Measured properties

SiO2 (amorphous, B2O3 vapor source, N2+O2 ambient, for B) | lab-measured | activation energy of diffusion 2.38 eV
SiO2 (amorphous, film, B2O3 vapour source, Ar, surface concentration 1E18-8E18 cm-3, for B, 1323 to 1523 K) | lab-measured | activation energy of diffusion 4.06 eV
InSb (for Co, 713 to 783 K) | lab-measured | activation energy of diffusion 0.25 eV